Researchers measured MgAl2SiO5(OH)2 (chloritoid, 298 K) and found that its formation enthalpy is -3551.4 kJ/mol. When FeBr3 (R-3, 298 K) is measured, the formation enthalpy is -268.2 kJ/mol. Researchers measured Al(OH)3 (P21/c, bayerite, 298 K) and found that its formation enthalpy is -1288.2 kJ/mol. Researchers measured CaHPO4(H2O)2 (monoclinic) and found that its formation enthalpy is -2403 kJ/mol. Researchers measured RbIO2F2 (298 K) and found that its formation enthalpy is -875.3 kJ/mol. Researchers measured Mn3O4 (298 K) and found that its formation enthalpy is -1387.8 kJ/mol. When VOCl (orthorhombic) is measured, the formation enthalpy is -609 kJ/mol. When NpO2(NO3)2(H2O)6 (298 K) is measured, the formation enthalpy is -3008.2 kJ/mol. Researchers measured Mn(CN)2 (298 K) and found that its formation enthalpy is 60.7 kJ/mol. Researchers measured FeS2 (pyrite, 298 K) and found that its formation enthalpy is -178.2 kJ/mol. When ZnSO4(H2O)7 (P212121, goslarite, 298 K) is measured, the formation enthalpy is -3078.5 kJ/mol. When TaCl5 (298 K) is measured, the formation enthalpy is -857 kJ/mol. When NiO (298 K) is measured, the formation enthalpy is -240.6 kJ/mol. When NbC (Fm-3m, rock-salt, 298 K) is measured, the formation enthalpy is -140.6 kJ/mol. Researchers measured VCl3 (FeCl3 type) and found that its formation enthalpy is -586 kJ/mol. When Cr3S4 (brezinaite, 298.15 K) is measured, the formation enthalpy is -599.2 kJ/mol. Researchers measured BaUO3 (adopted value, derived from oxygen-rich BaUO3+x samples, 298.15 K) and found that its formation enthalpy is -1690 kJ/mol. Researchers measured FeB (orthorhombic, 298.15 K) and found that its formation enthalpy is -71.1 kJ/mol. Researchers measured CuCl (298.15 K) and found that its formation enthalpy is -136 kJ/mol. When CuO (298 K) is measured, the formation enthalpy is -157 kJ/mol. Researchers measured RbClO3 (R3m, 298 K) and found that its formation enthalpy is -392.3 kJ/mol. Researchers measured ZnSeO4(H2O) and found that its formation enthalpy is -993 kJ/mol. When UO2Cl2 (powder, measured at 323.15 K, corrected to 298.15 K, 298.15 K) is measured, the formation enthalpy is -1242.6 kJ/mol. Researchers measured HgF2 (298 K) and found that its formation enthalpy is -400 kJ/mol. When MgAlPO5 is measured, the formation enthalpy is -2394 kJ/mol. Researchers measured TiN (298 K) and found that its formation enthalpy is -326 kJ/mol. When YH2 is measured, the formation enthalpy is -228 kJ/mol. When VF4 is measured, the formation enthalpy is -1403 kJ/mol. When La(IO3)3 (298.15 K) is measured, the formation enthalpy is -1397 kJ/mol. Researchers measured SiC (marked uncertain, 298 K) and found that its formation enthalpy is -65.3 kJ/mol. When Sb2O5 (298 K) is measured, the formation enthalpy is -1008.2 kJ/mol. Researchers measured PbSO4 (Pnma, BaSO4 type, 298 K) and found that its formation enthalpy is -918.4 kJ/mol.